WO3 (amorphous, film, anodic oxide film) by measurement -> static permittivity 42
Sr0.2Ca0.8Zr0.96Ti0.04O3 (ceramic, perovskite, microwave frequency) by measurement -> static permittivity 34
InAs (F-43m, zinc blende, 300 K) by measurement -> static permittivity 14.55
Ta2O5 (amorphous, film, anodic, approximate) by measurement -> static permittivity 26